Experimental results

formula & method & superconducting temperature [K] \\
\hline
Bi4Sr3Ca2.8Tm0.2Cu4O16 (ceramic, Bi 2212, nominal composition) & experiment & 83 \\
Al (film, vapor-quenched onto substrate below 10 K) & experiment & 2.5 \\
Nb3Rh0.95Os0.05 (Pm-3n, Cr3Si type) & experiment & 2.39 \\
UCoGe (approximate) & experiment & 0.5 \\
AuIn2 (nominal value) & experiment & 0.208 \\
Bi2Sr2Ca0.9Na0.1Cu2O8 (ceramic, 2212, nominal composition, oxygen content not determined) & experiment & 81 \\
K3C60 & experiment & 19.4 \\
Sn (β (white tin)) & experiment & 3.72 \\
Ti10Hf40Nb50 & experiment & 7 \\
(Pb0.75Cu0.25)(Sr0.9Ca0.1)2(Y0.5Ca0.5)Cu2O7 (ceramic, 1212, as-sintered, nearly single-phase, oxygen content 7+delta) & experiment & 60 \\
Bi2Sr2CaCu2O8 (orthorhombic, unspecified oxygen excess) & experiment & 83 \\
Rb0.33WO3 (acid-etched sample, Rb content approximate) & experiment & 7.7 \\
La0.8Rh4P12 (Im-3, filled skutterudite, onset, extrapolated to ambient pressure from high-pressure data) & experiment & 13.6 \\
Mo68Si32 (amorphous, film, sputtered or co-evaporated metallic glass) & experiment & 6.7 \\
Tl2Ba2Ca2Cu3O10 (film, 2223, laser ablated precursor, on MgO) & experiment & 122 \\
HgBa2Ca2Cu3O8 (Hg-1223) & experiment & 134 \\
Ir3Th & experiment & 4.71 \\
Ga & experiment & 1.083 \\
Tl2Ba2CuO6 (Tl2201, highest value, falls with oxidation) & experiment & 90 \\
TaC (cubic, approximate value) & experiment & 11 \\
V & experiment & 5.5 \\
Ba4BiPb2TlO12 (ceramic, resistive onset) & experiment & 10.2 \\
Nb3Pt (Pm-3n, A15, highest reported, composition may deviate from 3:1) & experiment & 10.9 \\
MgB2 (P6/mmm, polycrystal, onset of Meissner effect, 10 Oe) & experiment & 39 \\
Mo3Os (Pm-3n, A15) & experiment & 11.76 \\
Tl0.5Pb0.5Sr1.8La0.2CaCu2O7 (Tl1212, maximum of La series) & experiment & 105 \\
Ru (zero field) & experiment & 0.47 \\
Be (amorphous, film, film about 100 A thick, condensed on helium-cooled surface) & experiment & 9 \\
(Tl0.5Pb0.5)Sr2(Eu0.9Ce0.1)2Cu2O9 (Tl1222) & experiment & 40 \\
Ti72Nb25Fe3 (as-quenched from 900 C, read from plot) & experiment & 7.4 \\
YBa1.5Sr0.5Cu3O7 & experiment & 87 \\
Nb77.5Sn5.6Al11.3Ge5.6 (Pm-3n, Cr3Si type) & experiment & 15.2 \\